## GeSe (Pnma, SnS type, for Ge-Se)
Measured results
bond length: 2.56 Å

## YFe2 (amorphous, centre of broad first peak, for Fe-Fe)
Measured results
bond length: 2.54 Å

## Sr2Fe0.92V0.08MoO6 (I4/m, powder, double perovskite, shortest Sr-O(2), 4 bonds, for Sr-O, 300 K)
Measured results
bond length: 2.703 Å

## Si3N4 (P31c, α, average Si-N bond length, for Si-N)
Measured results
bond length: 1.738 Å